Experimental results

By experiment, one obtains for Ga0.7In0.3As (film, InAs-like mode, 300 K) a zone-centre TO phonon of 28 meV.
By experiment, one obtains for Ga0.78In0.22As (film, GaAs-like mode, 300 K) a zone-centre TO phonon of 33 meV.
Measurements on InAs (film, 300 K) yield a zone-centre TO phonon of 27 meV.